Reported measurements

Q: What refractive index has been measured for Al2SiO4F2 (at 486.1 nm, topaz, least principal value)?
A: 1.6209.

Q: What refractive index has been measured for SnO2 (at 589 nm)?
A: 1.997.

Q: What refractive index has been measured for ZnS (at 10600 nm, Irtran-2 hot-pressed material)?
A: 2.19.

Q: What refractive index has been measured for NaCaB5O9(H2O)5 (at 589 nm, probertite, single listed value)?
A: 1.52.

Q: What refractive index has been measured for (UO2)6(SO4)(OH)10(H2O)12 (at 589 nm, uranopilite, least principal value)?
A: 1.623.

Q: What refractive index has been measured for Si (Fd-3m, at 1100 nm, diamond, approximate, 298 K)?
A: 3.54.

Task: give the experimental result for Ni2SiO4 (at 589 nm, greatest principal value).
Answer: refractive index 2.019

Task: give the experimental result for Na2Ti2Si2O9 (at 589 nm, lorenzenite, middle principal value).
Answer: refractive index 2.01

Task: give the experimental result for Al2O3 (at 589 nm, ruby, Cr-doped).
Answer: refractive index 1.779

Task: give the experimental result for (CaO)3(Fe2O3)(CaSO4)3(H2O)31 (at 589 nm, in the basal plane).
Answer: refractive index 1.486

Task: give the experimental result for BN (zincblende, 300 K).
Answer: refractive index 2.1

Task: give the experimental result for MgO (ceramic, at 9000 nm, hot pressed).
Answer: refractive index 1.406